| Compound | Eg (eV) |
|---|---|
| RbMoO₃(IO₃) | 3.1 |
| La₃Ge₂S₈I | 3.1 |